{"formula": "Ti (film, electron-beam evaporated condensate, through thickness, from measured diffusivity)", "source": "measured", "thermal conductivity [W/(m K)]": 20.56}
{"formula": "Bi0.925Ca0.075CuSeO (polycrystal, total, nominal composition, 873 K)", "source": "measured", "thermal conductivity [W/(m K)]": 0.5}
{"formula": "Si3N4 (ceramic, HIPed 1750 °C, 3.5 wt% Al2O3 additive, 298 K)", "source": "measured", "thermal conductivity [W/(m K)]": 16}
{"formula": "Cr3C2 (orthorhombic, 293 K)", "source": "measured", "thermal conductivity [W/(m K)]": 19.26}